{"formula": "Cu0.971In0.029 (intrinsic diffusion coefficient, for In, 1005 K)", "source": "experimental", "diffusion coefficient [cm²/s]": 2.9e-10}